Values from experiment

SiC (6H, along a, 1073 K) by measurement -> linear thermal expansion coefficient 4.2 10⁻⁶/K
Nb (polycrystal, annealed, 296 K) by measurement -> linear thermal expansion coefficient 7.2 10⁻⁶/K